Values from experiment

Experiments find that SiO2 (amorphous, film, 2p, component for 120 deg Si-O-Si angle, film on Si, for Si) has a core-level binding energy of 102.05 eV.
Experiment gives UO3 (4f7/2, for U) a core-level binding energy of 381.3 eV.
Experiments find that Pt0.2Au0.8 (4f5/2, for Pt) has a core-level binding energy of 74 eV.
Experiment gives BN (1s, in tribological transfer film, for B) a core-level binding energy of 190.1 eV.
Experiment gives TiB (Ti 2p line, for Ti) a core-level binding energy of 454.5 eV.
Experiment gives BaTiO3 (ceramic, 3d5/2, for Ba) a core-level binding energy of 779.4 eV.
Experiments find that C3N4 (graphitic, N 1s, sp2 nitrogen in C=N-C, for N) has a core-level binding energy of 398.55 eV.
Experiments find that ZnS (F-43m, powder, sphalerite, 2p3/2, purified natural mineral, for S) has a core-level binding energy of 161.6 eV.
Experiments find that ZnSO4 (S 2p3/2, for S) has a core-level binding energy of 169.5 eV.
Experiments find that Y (2s, for Y) has a core-level binding energy of 2370.8 eV.
Experiment gives MnS (2p3/2; phase probably α, for Mn) a core-level binding energy of 640.5 eV.
Experiment gives Fe (2p1/2, for Fe) a core-level binding energy of 719.9 eV.
Experiments find that Mo (M2 edge (3p1/2), for Mo) has a core-level binding energy of 411.6 eV.
Experiment gives Si (K (1s), for Si) a core-level binding energy of 1839 eV.
Experiments find that Co3O4 (2p3/2, for Co) has a core-level binding energy of 780.2 eV.
Experiments find that Mg (1s, apparently relative to vacuum level, for Mg) has a core-level binding energy of 1306.7 eV.
Experiments find that S2Cl2 (2p, solid state, for S) has a core-level binding energy of 163.7 eV.
Experiment gives KAsF6 (3d, for As) a core-level binding energy of 47.9 eV.
Experiment gives Cu2ZnSn(S0.3Se0.7)4 (2p3/2, for Cu) a core-level binding energy of 933.1 eV.
Experiments find that ZnO (2p3/2, C 1s set at 284.9 eV, for Zn) has a core-level binding energy of 1022 eV.
Experiment gives Ni (3p3/2, for Ni) a core-level binding energy of 67.2 eV.
Experiments find that La0.70Sr0.30CrO3 (3d5/2, C 1s at 284.8 eV, for La) has a core-level binding energy of 834.1 eV.
Experiments find that Ag (3d5/2, for Ag) has a core-level binding energy of 367.9 eV.
Experiments find that Na2Se (Se 3d, surface partly oxidised, for Se) has a core-level binding energy of 52.7 eV.
Experiment gives KBr (3p3/2, for Br) a core-level binding energy of 182.6 eV.
Experiment gives Cs11O3 (5p1/2, Cs in Cs11O3 cluster, for Cs) a core-level binding energy of 13.3 eV.
Experiments find that C3N4 (powder, graphitic (g-C3N4), 1s, graphitic N component; adventitious C 1s at 284.6 eV, for N) has a core-level binding energy of 400.8 eV.
Experiment gives C (graphite, 1s, graphite precipitated on iron surface, for C) a core-level binding energy of 284.6 eV.
Experiment gives LiNbO3 (R3c, 3d5/2, Ti-diffused surface after Ar+ etching, C1s = 284.58 eV, for Nb) a core-level binding energy of 207.48 eV.
Experiments find that BiOBr (powder, 4f7/2, nanosheet powder, for Bi, 298 K) has a core-level binding energy of 159.32 eV.
Experiment gives Ru (4s, for Ru) a core-level binding energy of 75 eV.
Experiment gives Pr (4p1/2, for Pr) a core-level binding energy of 236.3 eV.